| compound | unit cell, measured |
|---|---|
| NpSi2 (I41/amd, α, ThSi2 type) | a = 3.96 Å, c = 13.67 Å |
| In2S3 (low-temperature cubic) | a = 5.37 Å |
| ThPu2 (orthorhombic, tentative indexing, approximate composition) | a = 9.82 Å, b = 8.164 Å, c = 6.681 Å |
| FeCl3 (R-3, FeCl3 type) | a = 6.06 Å |
| Zr6Ni16Ge7 (Fm-3m, Mg6Cu16Si7 type) | a = 11.689 Å |
| Mg2Tb (hexagonal, hP12) | a = 6.051 Å, c = 9.807 Å |
| Bi2Se3 (R-3m, C33) | a = 4.129 Å, c = 28.6 Å |
| Rh3Sn2 (P63/mmc, C7) | a = 4.331 Å, c = 5.542 Å |